Measured properties

Zn2(OH)AsO4(H2O) (legrandite) was studied experimentally, and its unit cell equals a = 12.8 Å, b = 7.94 Å, c = 10.22 Å.

Ca2MgSi2O7 (P-421m, melilite, 298 K) was studied experimentally, and its unit cell equals a = 7.84 Å, c = 5.01 Å.

Fe3C (epsilon, h.c.p., metastable precipitate in tempered martensite) was studied experimentally, and its unit cell equals a = 2.73 Å, c = 4.33 Å.

As measured, PrGaO3 (GdFeO3 type, 298 K) is found to have a unit cell of a = 5.46 Å, b = 5.49 Å, c = 7.73 Å.

ZnCr2S4 (Fd-3m, spinel) was studied experimentally, and its unit cell equals a = 10 Å.

ThS2 (PbCl2 type) was studied experimentally, and its unit cell equals a = 8.62 Å, b = 7.26 Å, c = 4.27 Å.

K2Hg3Sn2S8 (α, orthorhombic) was studied experimentally, and its unit cell equals c = 8.47 Å.

Hg2Mn2F6S (Fd-3m, pyrochlore) was studied experimentally, and its unit cell equals a = 10.96 Å.